Reported measurements

formula, source, work function [eV]
Mn (α), measured, 3.83
"W ((111) face, effective thermionic value, recommended)", measured, 4.4
Sc (hcp), measured, 3.5
"Zn (film, freshly evaporated clean film, 298 K)", measured, 4.2
ThO2 (thermionic oxide cathode), measured, 2.5
"Cu (polycrystal, from Richardson plot)", measured, 4.41
Fe, measured, 4.7
Ru (hexagonal), measured, 4.6
Pt (polycrystal), measured, 5.9
Na, measured, 2.8
"Ag ((111) face, clean metal)", measured, 4.76
Pt, measured, 5.65